Fe2(SO4)3(H2O)9 (at 589 nm, coquimbite, along c) | lab-measured | refractive index 1.557
BPO4 (at 589 nm, cristobalite type, in the basal plane) | lab-measured | refractive index 1.5947